Values from experiment

As measured, SiC (ceramic, α, sintered with C and B additives, 98.1% dense, 773.15 K) is found to have a thermal conductivity of 55 W/(m K).
CaB6 (293 K) was studied experimentally, and its thermal conductivity equals 39.3 W/(m K).